In the laboratory, Mg (at least 99.9% pure, 14 K) shows a thermal conductivity of 14 W/(cm K).
In the laboratory, MgAl2O4 (ceramic, 673 K) shows a thermal conductivity of 0.1 W/(cm K).
According to lab measurements, W (900 K) has a thermal conductivity of 1.24 W/(cm K).
In the laboratory, Ag (at least 99.9% pure, 14 K) shows a thermal conductivity of 109 W/(cm K).
In the laboratory, Mg0.85Ni0.15O (ceramic, solid solution, corrected to zero porosity, 521.2 K) shows a thermal conductivity of 0.0544 W/(cm K).
In the laboratory, As (polycrystal, gray, provisional value, 373.2 K) shows a thermal conductivity of 0.427 W/(cm K).
In the laboratory, Cu (at least 99.9% pure, 14 K) shows a thermal conductivity of 166 W/(cm K).
According to lab measurements, Si (lattice part, 298 K) has a thermal conductivity of 1.45 W/(cm K).
According to lab measurements, ZrSiO4 (ceramic, zircon) has a thermal conductivity of 0.05 W/(cm K).
According to lab measurements, Cd (hcp, 298 K) has a thermal conductivity of 1 W/(cm K).
According to lab measurements, SiC (4H) has a thermal conductivity of 3.8 W/(cm K).
In the laboratory, PuO2 (corrected to 100% density, 1473 K) shows a thermal conductivity of 0.025 W/(cm K).
According to lab measurements, Al2O3 (R-3c, α (sapphire), along c, 333 K) has a thermal conductivity of 0.27 W/(cm K).
According to lab measurements, Ti (purity at least 99.9%, 80 K) has a thermal conductivity of 0.339 W/(cm K).
In the laboratory, C (Fd-3m, diamond, Type I, gem quality, 5% error, 80 K) shows a thermal conductivity of 34 W/(cm K).
In the laboratory, Al2O3 (ceramic, α, 99.5% pure, 98% dense, 1000 K) shows a thermal conductivity of 0.0785 W/(cm K).
According to lab measurements, GaN (2H) has a thermal conductivity of 2.5 W/(cm K).
According to lab measurements, InSb (135 K) has a thermal conductivity of 0.48 W/(cm K).
In the laboratory, Nb (Im-3m, bcc, 273 K) shows a thermal conductivity of 0.533 W/(cm K).
According to lab measurements, Ni0.3Zn0.7Fe2O4 (ceramic, large grained, density 5.1 g/cm3, in vacuum, 201 K) has a thermal conductivity of 0.036 W/(cm K).
In the laboratory, Al2O3 (R-3c, sapphire, approximate value near the low-temperature maximum, 30 K) shows a thermal conductivity of 200 W/(cm K).
In the laboratory, Cu (973 K) shows a thermal conductivity of 3.6 W/(cm K).
According to lab measurements, YAlO3 (orthorhombic perovskite, Nd-doped laser crystal) has a thermal conductivity of 0.11 W/(cm K).
According to lab measurements, La (P63/mmc, A3 (hexagonal)) has a thermal conductivity of 0.138 W/(cm K).
In the laboratory, InSb (total, n-type, 773 K) shows a thermal conductivity of 0.075 W/(cm K).
According to lab measurements, Cu3Sn (ε, orthorhombic) has a thermal conductivity of 0.704 W/(cm K).
In the laboratory, Pt (99.9% pure, 293 K) shows a thermal conductivity of 0.69 W/(cm K).
In the laboratory, Al2O3 (sapphire, approximate (nearly), synthetic crystal, low temperature, 30 K) shows a thermal conductivity of 200 W/(cm K).
According to lab measurements, Ta (2273 K) has a thermal conductivity of 0.62 W/(cm K).
In the laboratory, Au (Fm-3m, fcc, 273 K) shows a thermal conductivity of 3.09 W/(cm K).
According to lab measurements, Ta (2142 K) has a thermal conductivity of 0.6657 W/(cm K).
In the laboratory, NH4H2PO4 (tetragonal, in the basal plane, 313.2 K) shows a thermal conductivity of 0.0126 W/(cm K).